Tc (P63/mmc, hcp (Mg type), 298 K) was studied experimentally, and its unit cell equals a = 2.738 Å, c = 4.393 Å. CaTeO3 (P43, tetragonal) was studied experimentally, and its unit cell equals a = 12.107 Å, c = 11.091 Å. RbCaF3 (perovskite, cubic or pseudocubic perovskite cell) was studied experimentally, and its unit cell equals a = 4.452 Å. Hg0.8V0.2Ba2CuO4.3 was studied experimentally, and its unit cell equals a = 3.886 Å, c = 9.338 Å. GaN (P63mc, wurtzite, 300 K) was studied experimentally, and its unit cell equals a = 3.189 Å, c = 5.182 Å. Ti2.67S4 (P63mc, 4H) was studied experimentally, and its unit cell equals a = 3.445 Å. Li2ZnGeS4 (orthorhombic) was studied experimentally, and its unit cell equals a = 7.83 Å, b = 6.53 Å, c = 6.21 Å. As measured, Mg2Tl (hexagonal, approx. C22 (Fe2P type)) is found to have a unit cell of a = 8.12 Å, c = 7.35 Å. Cu2GeTe3 (ZnS type) was studied experimentally, and its unit cell equals a = 5.95 Å. As measured, Ba(Sr0.33Ta0.67)O3 (hexagonal ordered perovskite, Ba(Sr0.33Ta0.67)O3 structure) is found to have a unit cell of a = 5.95 Å, c = 7.47 Å. Ga2S3 (α, monoclinic, ordered wurtzite-like) was studied experimentally, and its unit cell equals a = 11.14 Å, b = 6.411 Å, c = 7.038 Å. As measured, Mg(OH)2 (hP3) is found to have a unit cell of a = 3.15 Å.